Reported measurements

- Sr2DyNbO6 (ceramic, monoclinic double perovskite, 298 K): unit cell (experimental) a = 5.73 Å, b = 5.905 Å, c = 8.221 Å
- Co(NH3)6HgCl5: unit cell (experimental) a = 21.033 Å, b = 7.591 Å, c = 8.377 Å